Experimental results

MgGeF6(H2O)6 (R-3) was studied experimentally, and its unit cell equals a = 9.56 Å, c = 9.76 Å. As measured, C (R-3m, β-graphite (rhombohedral, 3R)) is found to have a unit cell of a = 2.456 Å, c = 10.044 Å. Rh (face-centered cubic, 293 K) was studied experimentally, and its unit cell equals a = 3.803 Å. KEr(MoO4)2 was studied experimentally, and its unit cell equals a = 5.063 Å, b = 18.25 Å, c = 7.917 Å. As measured, HoNiO3 (orthorhombic) is found to have a unit cell of a = 5.181 Å, b = 5.51 Å, c = 7.425 Å. CsGeCl3 (hexagonal, 298 K) was studied experimentally, and its unit cell equals a = 7.674 Å, c = 9.489 Å. As measured, HoMo6Se8 (R-3, rhombohedral, hexagonal axes) is found to have a unit cell of a = 9.42 Å, c = 11.75 Å. Cu3.04Mg0.96(OH)6Cl2 (R-3m, Mg-herbertsmithite, 100 K) was studied experimentally, and its unit cell equals a = 6.834 Å, c = 13.965 Å. OsS2 (pyrite type) was studied experimentally, and its unit cell equals a = 5.619 Å. As measured, NaBSi2O5(OH)2 (searlesite) is found to have a unit cell of a = 7.981 Å. As measured, Pr0.75Na0.2Ag0.05MnO3 (powder, orthorhombic perovskite, 298 K) is found to have a unit cell of a = 5.474 Å, b = 7.753 Å, c = 5.474 Å. As measured, Cd (hcp) is found to have a unit cell of a = 2.97 Å, c = 5.61 Å. Cr1.2Mo6Se8 (triclinic) was studied experimentally, and its unit cell equals a = 6.75 Å, b = 6.75 Å, c = 6.7 Å. As measured, Al2O3 (powder, δ, tetragonal) is found to have a unit cell of a = 7.96 Å, c = 11.7 Å. As measured, MgCa4Al4(PO4)6(OH)4(H2O)12 (montgomeryite, monoclinic) is found to have a unit cell of c = 6.235 Å. As measured, Na3AsO4(H2O)12 (P-3c1, hexagonal) is found to have a unit cell of a = 12.03 Å, c = 12.82 Å.